formula	activation energy of ionic conduction (measured) [eV]
Cu2S (P63/mmc, hexagonal superionic, for Cu)	0.19
(NH4)1.25Al11O17.125 (P63/mmc, β-alumina, for NH4, in the basal plane)	0.47
Cr2O3(H2O)8.5 (hydrous oxide, poorly crystallized, proton conduction, for H)	0.17
Li0.45La0.48TiO3 (amorphous, film, PLD film, 0.56 um thick, for Li)	0.35
Ce0.9Y0.1O1.95 (fluorite, Arrhenius energy for anion transport, for O, 873 to 1373 K)	0.9
Y0.10Mo0.05Er0.05Bi0.80O1.575 (Fm-3m, ceramic, cubic fluorite, low-temperature range, for O, 723 to 873 K)	1.1348
PbI2 (in the basal plane, 453 to 643 K)	0.38
LiBr (Fm-3m, NaCl structure, 623 to 773 K)	1.22
Li1.4Al0.4Ti1.6(PO4)3 (NASICON, for Li)	0.25
CaF2 (from sigma T fit, 893 to 1253 K)	2.13
BaTiO3 (undoped, quenched from 800-1000 C, bulk conductivity, oxygen vacancy carriers, intermediate P(O2), for O, 523 to 623 K)	1
LiF (from sigma*T fit, high-temperature region, 813 to 993 K)	2.07
CsHSO4 (conductivity quoted at 150 C, for H)	0.33
Li2Si2O5 (amorphous, glass, dc conductivity, for Li)	0.66
CeO2 (lower temperature range, probably extrinsic, 873 to 1173 K)	1.1
(ZrO2)0.92(Y2O3)0.08 (for O, 673 to 773 K)	1.1
Cu1.75Se (for Cu)	0.05
LiI (extrinsic, low-temperature range)	0.38
(Li2S)78(GeS2)22 (amorphous, film, film by pulsed laser deposition, for Li)	0.44
LaF3 (tysonite, extrinsic, for F, 415 to 715 K)	0.26
(H3O)UO2AsO4(H2O)3 (II, for H)	0.74
KF (intrinsic, high-temperature region, for K)	2.35
LiZr2(PO4)3 (β', for Li, 423 to 573 K)	0.91
Li6.5La3Sn1.5Ta0.5O12 (Ia-3d, ceramic, cubic garnet type, total conductivity, over 90% dense, for Li)	0.45